Values from experiment

| compound | unit cell, measured |
|---|---|
| KTl (Fd-3m, NaTl type, metastable, at 1 bar after pressure release, mixed with orthorhombic phase) | a = 8.01 Å |
| TlCu7Se4 (I4/m) | a = 10.448 Å, c = 3.968 Å |
| Al2Mn3(SiO4)3 (Ia-3d, spessartite (garnet, S1_4)) | a = 11.6 Å |
| ZnTe (F-43m, zincblende) | a = 6.088 Å |
| FeOOH (powder, goethite, natural mineral in iron ore) | a = 4.6 Å, b = 9.94 Å, c = 3.02 Å |
| WB4 (hexagonal) | a = 5.189 Å, c = 6.332 Å |
| NaTl (Fd-3m, NaTl type) | a = 7.482 Å |
| Mo0.46Pt0.54 (P63/mmc, hcp, Pt-rich limit of phase) | a = 2.786 Å |
| Mg (P63/mmc, hcp, 99.97% Mg) | a = 3.207 Å, c = 5.211 Å |
| PrCo4B4 (P42/n, 298 K) | a = 7.085 Å, c = 3.815 Å |
| CuAsS (lautite) | a = 3.78 Å, b = 5.47 Å, c = 11.47 Å |
| IrSb3 (Im-3, skutterudite) | a = 9.256 Å |